Measured properties

When CsHg(NO2)3 (perovskite, cubic or pseudocubic cell) is measured, the unit cell is a = 5.47 Å.
When Sn3(OH)2OSO4 (orthorhombic) is measured, the unit cell is a = 13.02 Å.
Researchers measured YFeO3 and found that its unit cell is a = 5.28 Å, b = 5.59 Å, c = 7.6 Å.
When MnS (F-43m, cubic, F-43m) is measured, the unit cell is a = 5.61 Å.